Si (Fd-3m, diamond, 400 K) by measurement -> linear thermal expansion coefficient 3 10⁻⁶/K
ZrSiO4 (ceramic, mean coefficient, 293 to 1273 K) by measurement -> linear thermal expansion coefficient 5 10⁻⁶/K
ZnF2 (P42/mnm, rutile, along a, 298 K) by measurement -> linear thermal expansion coefficient 9.7 10⁻⁶/K
C (Fd-3m, diamond, 400 K) by measurement -> linear thermal expansion coefficient 1.8 10⁻⁶/K